Experimental results

Researchers measured BaTiO3 and found that its density is 6.01 g/cm³.
When Rb (bc cubic, 293 K) is measured, the density is 1.53 g/cm³.
When FeTe (tetragonal, 298 K) is measured, the density is 6.8 g/cm³.
When Sn (I41/amd, β (white tin), 288 K) is measured, the density is 7.2984 g/cm³.
When AgSbS2 (C2/c, miargyrite, X-ray density from unit cell) is measured, the density is 5.29 g/cm³.
When ZnCO3 (trigonal, 298 K) is measured, the density is 4.44 g/cm³.
When K (from specific gravity) is measured, the density is 0.87 g/cm³.
When Li2Te (Fm-3m, fluorite) is measured, the density is 3.39 g/cm³.
When YVO4 (Nd-doped, 1.0 at.%) is measured, the density is 4.22 g/cm³.
Researchers measured Pb5(VO4)3Cl (vanadinite, specific gravity, 285 K) and found that its density is 6.707 g/cm³.
Researchers measured SiO2 (298 K) and found that its density is 2.66 g/cm³.
Researchers measured Zr2TlN (211 MAX phase, theoretical density from lattice parameters) and found that its density is 9.6 g/cm³.
Researchers measured MnO2 and found that its density is 5.02 g/cm³.
Researchers measured Sm2O3 and found that its density is 7.11 g/cm³.
When Li2HfO3 (Cc, directly measured, not X-ray density) is measured, the density is 6.54 g/cm³.
Researchers measured U3O8 (β) and found that its density is 8.38 g/cm³.
When Pu2Ge3 (P6/mmm, pseudo AlB2 type) is measured, the density is 10.06 g/cm³.
When Al2O3 (γ, listed as specific gravity) is measured, the density is 3.4 g/cm³.
When MgTiO3 (298 K) is measured, the density is 3.91 g/cm³.
Researchers measured Se (P3121, trigonal (metallic form)) and found that its density is 4.7924 g/cm³.
When Cu (specific gravity, coarsely rounded) is measured, the density is 9 g/cm³.
Researchers measured CuAl2 (I4/mcm, C16) and found that its density is 4.357 g/cm³.
When (NH4)3Cu(NO3)5 is measured, the density is 1.936 g/cm³.
When CuSeO4(H2O)5 is measured, the density is 2.56 g/cm³.
Researchers measured Na2HPO4(H2O)12 (288 to 298 K) and found that its density is 1.52 g/cm³.
When Cr is measured, the density is 7.187 g/cm³.
When Ca2Al2Si3O10(OH)2 (prehnite, printed as specific gravity) is measured, the density is 2.9 g/cm³.
When NaSCN (rhombic, 293 K) is measured, the density is 1.73 g/cm³.
When UB4 (tetragonal, theoretical (X-ray) density) is measured, the density is 9.38 g/cm³.
When Se (amorphous) is measured, the density is 4.27 g/cm³.
When La (bcc) is measured, the density is 5.97 g/cm³.
Researchers measured UO2 (uraninite) and found that its density is 10.9 g/cm³.